Reported measurements

[measured] Th (fcc): density = 11.5 g/cm³
[measured] Mg3Si4O10(OH)2 (powder, talc): density = 2.77 g/cm³